{"formula": "Nb", "source": "lab-measured", "heat of fusion [kJ/mol]": 30}
{"formula": "GaBr3", "source": "lab-measured", "heat of fusion [kJ/mol]": 11.7}
{"formula": "NaBrO3", "source": "lab-measured", "heat of fusion [kJ/mol]": 28.11}
{"formula": "Dy (P63/mmc, hcp)", "source": "lab-measured", "heat of fusion [kJ/mol]": 10.782}
{"formula": "K (enthalpy term of linear free energy of melting)", "source": "lab-measured", "heat of fusion [kJ/mol]": 2.335}
{"formula": "NaBr", "source": "lab-measured", "heat of fusion [kJ/mol]": 25.69}
{"formula": "BeCl2 (α)", "source": "lab-measured", "heat of fusion [kJ/mol]": 8.661}
{"formula": "PbO (yellow)", "source": "lab-measured", "heat of fusion [kJ/mol]": 25.54}